[measured] CaH2: heat of fusion = 21 kJ/mol
[measured] S7NH: heat of fusion = 18.8 kJ/mol
[measured] LiH: heat of fusion = 21.76 kJ/mol
[measured] Rb: heat of fusion = 2.1924 kJ/mol
[measured] Zr: heat of fusion = 20 kJ/mol
[measured] Sb: heat of fusion = 19.8 kJ/mol
[measured] Ge (diamond): heat of fusion = 33.89 kJ/mol
[measured] PbBr2: heat of fusion = 16.443 kJ/mol
[measured] Sn (I41/amd, β (white tin), tetragonal): heat of fusion = 7.181 kJ/mol
[measured] S (monoclinic): heat of fusion = 1.721 kJ/mol
[measured] KCl (cubic): heat of fusion = 26.3 kJ/mol
[measured] Pd: heat of fusion = 17.57 kJ/mol
[measured] HNO3(H2O)3 (solid): heat of fusion = 29.12 kJ/mol
[measured] Li: heat of fusion = 2.99 kJ/mol
[measured] Al: heat of fusion = 10.69 kJ/mol
[measured] B2O3: heat of fusion = 24.09 kJ/mol